composition & method & cohesive energy [kJ/mol] \\
\hline
Mo (atomization enthalpy at 298 K, not 0 K, 298 K) & experiment & 658.98 \\